PbMoO4 (wulfenite) was studied experimentally, and its unit cell equals a = 5.436 Å, c = 12.068 Å. As measured, As (rhombohedral) is found to have a unit cell of a = 3.76 Å, c = 10.548 Å. CsZnF3 (P63/mmc, 6L hexagonal perovskite, metastable high-pressure form) was studied experimentally, and its unit cell equals a = 6.09 Å, c = 14.67 Å. Ni(PO3)2 was studied experimentally, and its unit cell equals a = 9.609 Å, b = 8.743 Å, c = 4.98 Å. As measured, HfF4 is found to have a unit cell of a = 11.66 Å, b = 9.82 Å, c = 7.6 Å. TiP2 was studied experimentally, and its unit cell equals a = 6.181 Å. As measured, Nd (hexagonal) is found to have a unit cell of a = 3.664 Å. CuO (tenorite) was studied experimentally, and its unit cell equals a = 4.684 Å, b = 3.42 Å, c = 5.129 Å.